{"formula": "CoSbS (costibite)", "source": "experimental", "unit cell": "a = 3.603 Å, b = 4.868 Å, c = 5.838 Å"}
{"formula": "AuSn (P63/mmc, NiAs type)", "source": "experimental", "unit cell": "a = 4.31 Å, c = 5.51 Å"}
{"formula": "Na8(OH)2(H2O)2Al6Si6O24 (P63, cancrinite type)", "source": "experimental", "unit cell": "a = 12.735 Å, c = 5.182 Å"}
{"formula": "Ca (Im-3m, bcc, 773 K)", "source": "experimental", "unit cell": "a = 4.477 Å"}
{"formula": "EuCl2 (powder, PbCl2 type, Pbnm setting, 298 K)", "source": "experimental", "unit cell": "b = 7.538 Å"}
{"formula": "TiO2 (tetragonal)", "source": "experimental", "unit cell": "a = 4.594 Å, c = 2.955 Å"}
{"formula": "CoSi2 (cubic)", "source": "experimental", "unit cell": "a = 5.365 Å"}
{"formula": "ZnS (cubic)", "source": "experimental", "unit cell": "a = 5.409 Å"}
{"formula": "ErMnO3 (P63cm, hexagonal YMnO3 type)", "source": "experimental", "unit cell": "a = 6.117 Å, c = 11.435 Å"}
{"formula": "Cu2O", "source": "experimental", "unit cell": "a = 4.267 Å"}
{"formula": "Yb2AlB6 (powder, Y2ReB6 type)", "source": "experimental", "unit cell": "a = 9.127 Å, b = 11.46 Å, c = 3.584 Å"}
{"formula": "NiAlInO4 (Fd-3m, spinel)", "source": "experimental", "unit cell": "a = 8.429 Å"}